Hg3Mg5 is a metal, with no band gap.

KHgC4 is a metallic conductor, and has no band gap.

HgI2 (tetragonal) and mercury dichloride have band gaps of 2.13 and 4.4 eV, respectively.